formula & method & hole mobility [cm²/(V s)] \\
\hline
Si (film, 1e+16 carriers per cm³, p-type polycrystalline film, In/Ti prelayer, grains 20 um or more, Hall, 300 K) & experiment & 100 \\
C (film, 2.3e+14 carriers per cm³, diamond, B-doped, homoepitaxial CVD on (100) diamond, 298 K) & experiment & 1800 \\
SnTe (Fm-3m, cubic, second valence band) & experiment & 50 \\
PbTe (2e+18 carriers per cm³, p-type, Ag-doped, 3e16 cm-3 Ag, Hall, 77 K) & experiment & 1000 \\
C (Fd-3m, film, diamond, boron-doped homoepitaxial film, Hall, 773 K) & experiment & 70 \\
GaAs (film, 4.2e+19 carriers per cm³, p-type, carbon-doped, Hall, 300 K) & experiment & 81 \\
GaSe (1e+14 carriers per cm³, p-type, approximate value, Hall, 300 K) & experiment & 40 \\
InP (pure material, phonon-limited, 300 K) & experiment & 150 \\
SnTe (Fm-3m, NaCl type, 77 K) & experiment & 1000 \\
GaAs (film, undoped p-type, As-rich growth, highest measured, Hall, 77 K) & experiment & 4200 \\
Ge (Fd-3m, diamond, acceptor density about 1e15 cm-3, 300 K) & experiment & 1900 \\
GaN (film, 4.3e+16 carriers per cm³, p-type, heavily Mg-doped, Mg/(Ga+Mg) = 10.2%, sputtered at 400 C, Hall, 298 K) & experiment & 7.52 \\
Si (doping 1e17 cm-3, 300 K) & experiment & 350 \\
CuGaSe2 (4e+16 carriers per cm³, p-type, vacuum annealed, 76 K) & experiment & 0.2 \\
In0.53Ga0.47As (bulk, not two-dimensional gas, 77 K) & experiment & 600 \\
Si0.38Ge0.62 (film, 1.4e+18 carriers per cm³, polycrystalline CVD film, boron-doped p-type, annealed at 450 C, Hall, 298 K) & experiment & 9.34 \\
ZnO (film, 2e+19 carriers per cm³, p-type, In-N co-doped, spray pyrolysis) & experiment & 3 \\
PbS (2.7e+18 carriers per cm³, p-type, 300 K) & experiment & 621 \\
LaOCuS (P4/nmm, ZrCuSiAs type) & experiment & 0.5 \\
AlSb (F-43m, zincblende) & experiment & 230 \\
MnTe (3.6e+19 carriers per cm³, p-type, hole density as measured at 77 K, 77 K) & experiment & 250 \\
Si (intrinsic, 300 K) & experiment & 471 \\
In2Bi (295 K) & experiment & 360 \\
GaSb (F-43m, 1e+19 carriers per cm³, zincblende, approximate, doping about 1e19 cm-3, 77 K) & experiment & 1000 \\